{"formula": "Ge (diamond, acceptor, substitutional, for In)", "source": "lab-measured", "defect level above the valence band [eV]": 0.0112}
{"formula": "Ge (donor, 0/+ transition, substitutional, for Au)", "source": "lab-measured", "defect level above the valence band [eV]": 0.04}
{"formula": "Si (for Ag)", "source": "lab-measured", "defect level above the valence band [eV]": 0.395}
{"formula": "Si (donor, for Fe-Au pair)", "source": "lab-measured", "defect level above the valence band [eV]": 0.43}
{"formula": "GaN (acceptor, approximate, from broad PL band assuming conduction band to acceptor recombination, for Zn)", "source": "lab-measured", "defect level above the valence band [eV]": 0.34}
{"formula": "Si (acceptor, substitutional, ion-implanted, annealed 900 C, for In)", "source": "lab-measured", "defect level above the valence band [eV]": 0.16}
{"formula": "SiC (P63mc, 6H, acceptor, for Al)", "source": "lab-measured", "defect level above the valence band [eV]": 0.26}
{"formula": "Si (acceptor, first (lower) level, 0/-, for Zn)", "source": "lab-measured", "defect level above the valence band [eV]": 0.31}